Laboratory data

formula, source, static permittivity
"NdBa2NbO6 (Fm-3m, at 1 MHz)", experimental, 42
"ZrO2 (film, crystalline anodic oxide on Zr)", experimental, 27
"Ba0.5Sr0.5TiO3 (film, 200 nm thick film, Pt electrodes)", experimental, 300
"Ba0.6La4Ti3.6O13.8 (ceramic, at microwave frequencies)", experimental, 45
"TeO2 (amorphous, 292 K)", experimental, 20.1
"Mg5Ta4O15 (Cmcm, ceramic, pseudobrookite, at microwave frequencies)", experimental, 11
"Bi0.425Na0.425Ba0.15Ti0.97Mn0.01Nb0.02O3 (ceramic, poled piezoelectric ceramic)", experimental, 500
KBr, experimental, 4.8
"ZnSe (clamped and unclamped, component 11, at 10 kHz, 298 K)", experimental, 9.12
"(Ta2O5)0.92(TiO2)0.08 (highest value reported, 298 K)", experimental, 126
"NH4H2AsO4 (clamped (constant strain), in the basal plane)", experimental, 74
"NbO2 (low-temperature phase (distorted rutile), along c, 298 K)", experimental, 17.5
"CuI (F-43m, sphalerite)", experimental, 6.5
"AlN (ceramic, at 1 MHz)", experimental, 8.9
"Nb2O5 (M, uncertainty 100, along needle axis)", experimental, 200
PbZr0.52Ti0.48O3 (ceramic), experimental, 707
"LiNbO3 (film, as-grown <0001>-textured sputtered film on Si)", experimental, 29
"S (slowly varying field, along a)", experimental, 3.811
"La6Mg4Ta2W2O24 (ceramic, microwave frequency, sintered at 1350 C)", experimental, 25.2
SiC (at 10 GHz), experimental, 10.8
"NaNbO3 (orthorhombic, along b, 298 K)", experimental, 76
"CsF (Fm-3m, NaCl structure, 500 Hz to 20 MHz, 300 K)", experimental, 8.08
"SiO2 (amorphous, approximate value, thermally grown oxide)", experimental, 4
"BaTiO3 (along c, 298 K)", experimental, 170